Measured properties

compound, source, Néel temperature [K]
Co3O4, lab-measured, 33
"NiO (film, ultrathin, 10 monolayers on MgO)", lab-measured, 430
"Tb0.5Eu0.5MnO3 (Pnma, ceramic, orthorhombic perovskite, from deviation from Curie-Weiss law)", lab-measured, 50
"YBa2Cu2.98Fe0.02O6.1 (upper transition, k=[1/2,1/2,0]; reorders at lower T)", lab-measured, 415